As measured, Cu (at 10000 nm) is found to have an extinction coefficient of 55.
As measured, Ni (film, at 2000 nm, 298 K) is found to have an extinction coefficient of 8.8.
GaAs (at 590.2 nm, intrinsic, 298 K) was studied experimentally, and its extinction coefficient equals 0.24.
Au (film, at 2000 nm, evaporated) was studied experimentally, and its extinction coefficient equals 15.4.
As measured, Au (at 500 nm) is found to have an extinction coefficient of 1.9.
Ni (at 603 nm) was studied experimentally, and its extinction coefficient equals 3.92.
CoSi2 (Fm-3m, film, at 1240 nm, fluorite, epitaxial MBE film) was studied experimentally, and its extinction coefficient equals 5.695.
Se (at 396 nm, along c) was studied experimentally, and its extinction coefficient equals 2.4875.